Laboratory data

Gd0.5Y0.5 (P63/mmc, hcp) by measurement -> magnetic order antiferromagnetic
Pu3S4 by measurement -> magnetic order antiferromagnetic
Fe16N2 (I4/mmm, α″, 298 K) by measurement -> magnetic order ferromagnetic
Nd2Mo2O7 (Fd-3m, pyrochlore) by measurement -> magnetic order ferromagnetic
CeRh2Ge2 by measurement -> magnetic order antiferromagnetic
NdNiO3 (orthorhombic perovskite) by measurement -> magnetic order antiferromagnetic
Nd2NiO4 (K2NiF4 type) by measurement -> magnetic order antiferromagnetic
Mg0.075Mn0.925TiO3 by measurement -> magnetic order antiferromagnetic